PtP2O7 (monoclinic) by measurement -> unit cell a = 7.095 Å, b = 7.883 Å, c = 9.302 Å
Mg3Si2O5(OH)4 (P63cm, lizardite 2H1) by measurement -> unit cell a = 5.31 Å, c = 14.62 Å
GdBe13 by measurement -> unit cell a = 10.27 Å
Ba3Te(Zn2Ge)Ge2O14 (trigonal) by measurement -> unit cell a = 8.616 Å, c = 5.198 Å
In2O3 (bcc cubic) by measurement -> unit cell a = 10.118 Å
Fe2(NiO)4(BO3)2 (ludwigite type) by measurement -> unit cell a = 9.248 Å, b = 12.26 Å, c = 3.01 Å
Au3Cu (cP4) by measurement -> unit cell a = 3.985 Å
TaFeTe4 (α, before annealing) by measurement -> unit cell c = 14.08 Å
Fe0.1804Zn0.8196 (I-43m, Gamma (γ-brass)) by measurement -> unit cell a = 9.025 Å
Sr(NO3)2 (cubic, G2_1 type) by measurement -> unit cell a = 7.83 Å
ScPO4 (pretulite) by measurement -> unit cell a = 6.574 Å, c = 5.791 Å
Pb28As12S46 (jordanite, natural, with up to 1.56% Tl) by measurement -> unit cell a = 8.92 Å, b = 31.9 Å, c = 8.46 Å